Reported measurements

Experiment gives Al (fcc, 298 K) a heat capacity of 24 J/(mol K).
Experiment gives NiSe2 (298 K) a heat capacity of 74 J/(mol K).
Experiments find that BeAl2O4 (chrysoberyl, 273 to 373 K) has a heat capacity of 106 J/(mol K).
Experiments find that Cs (bcc) has a heat capacity of 32 J/(mol K).
Experiments find that ReO2 (298 K) has a heat capacity of 54 J/(mol K).
Experiment gives ZrTiO4 (298 K) a heat capacity of 114 J/(mol K).
Experiments find that Fe2O3 (R-3c, hematite, 298 K) has a heat capacity of 104 J/(mol K).
Experiments find that SiO2 (coesite, 298 K) has a heat capacity of 43 J/(mol K).